Reported measurements

As measured, TaSi2 (film, approximate, codeposited or sputtered from sintered target, annealed) is found to have a resistivity of 50 μΩ cm.
Mn (α, resistivity minimum, antiferromagnetic state, 94 K) was studied experimentally, and its resistivity equals 131.9 μΩ cm.
As measured, TiC0.94 is found to have a resistivity of 178 μΩ cm.
Nd (273 K) was studied experimentally, and its resistivity equals 71.8 μΩ cm.
Nb0.44V0.44Ta0.12CoSb (polycrystal, 1e+22 carriers per cm³, half-Heusler, hot pressed, nominal composition, small amount of impurities, 298 K) was studied experimentally, and its resistivity equals 1272 μΩ cm.
As measured, La1.88Sr0.12CuO4 (in the basal plane, 100 K) is found to have a resistivity of 350 μΩ cm.
As measured, Al (annealed, 293 K) is found to have a resistivity of 2.82 μΩ cm.
NiSi2 (film, UHV-evaporated Ni, annealed 800 C 30 min in UHV, 298 K) was studied experimentally, and its resistivity equals 47 μΩ cm.